Reported measurements

compound	unit cell (measured)
Tm2Co7B3 (P6/mmm, 298 K)	c = 12.84 Å
In (face-centred tetragonal, face-centred cell)	a = 4.58 Å
PtSnSe (orthorhombic)	a = 6.274 Å, b = 6.26 Å, c = 6.235 Å
Ca2Fe(PO4)2(H2O)4 (anapaite)	a = 6.447 Å, b = 6.816 Å, c = 5.898 Å
NiH0.7 (β, fcc, H/Ni ratio approximate)	a = 3.72 Å
MgSiO3 (enstatite (orthorhombic))	a = 18.23 Å, b = 8.814 Å, c = 5.178 Å
NiP4O11 (P21/n setting)	a = 9.375 Å, b = 8.019 Å, c = 11.135 Å
BaO	a = 5.523 Å